{"formula": "NaCN (298 K)", "source": "measured", "formation enthalpy [kJ/mol]": -87}
{"formula": "KCr(SO4)2 (trigonal)", "source": "measured", "formation enthalpy [kJ/mol]": -2350}
{"formula": "Ca3N2 (298 K)", "source": "measured", "formation enthalpy [kJ/mol]": -431}
{"formula": "Pt(OH)2 (298 K)", "source": "measured", "formation enthalpy [kJ/mol]": -352}
{"formula": "PbBr2 (orthorhombic, 298 K)", "source": "measured", "formation enthalpy [kJ/mol]": -277}
{"formula": "LaI3 (orthorhombic)", "source": "measured", "formation enthalpy [kJ/mol]": -700}
{"formula": "Ni0.72Al0.28(CO3)0.02(SO4)0.12(OH)2(H2O)0.43 (layered double hydroxide)", "source": "measured", "formation enthalpy [kJ/mol]": -953}
{"formula": "FeCl2(NH3)2 (298 K)", "source": "measured", "formation enthalpy [kJ/mol]": -605}
{"formula": "RuSe2", "source": "measured", "formation enthalpy [kJ/mol]": -171}
{"formula": "LaCu5 (P6/mmm, CaCu5 type, 298 K)", "source": "measured", "formation enthalpy [kJ/mol]": -76}
{"formula": "PbSe (recalculated from 473-573 K data, 298.15 K)", "source": "measured", "formation enthalpy [kJ/mol]": -100}
{"formula": "Yb2O3 (Ia-3, C-type (bcc), 298.15 K)", "source": "measured", "formation enthalpy [kJ/mol]": -1810}
{"formula": "VCl3 (hexagonal, 298 K)", "source": "measured", "formation enthalpy [kJ/mol]": -581}
{"formula": "CoSO4(H2O)6 (moorhouseite, 298 K)", "source": "measured", "formation enthalpy [kJ/mol]": -2690}
{"formula": "LaNi4Al (298 K)", "source": "measured", "formation enthalpy [kJ/mol]": -247}
{"formula": "TiS2 (298 K)", "source": "measured", "formation enthalpy [kJ/mol]": -407}